Experiment gives SnO2 (P42/mnm, rutile, direct, 298 K) a band gap of 3.54 eV.
Experiment gives Cs4GeP4Se12 (orthorhombic) a band gap of 2.0 eV.
Experiments find that WS2 (bulk, not monolayer) has a band gap of 1.35 eV.
Experiment gives Ga0.515In0.485P (lattice matched to GaAs) a band gap of 1.9 eV.
Experiments find that Tl2S (hexagonal, approximate) has a band gap of 1.0 eV.
Experiment gives NiS2 a band gap of 0.3 eV.
Experiments find that In0.15Ga0.85As (film, strained on GaAs, optical measurement) has a band gap of 1.27 eV.
Experiment gives Si (amorphous) a band gap of 1.75 eV.
Experiments find that SiC (3C) has a band gap of 2.42 eV.
Experiment gives AlF3 (approximate value) a band gap of 11.0 eV.
Experiment gives PbS (195 K) a band gap of 0.35 eV.
Experiments find that RbBa2GeS4Cl (monoclinic) has a band gap of 3.43 eV.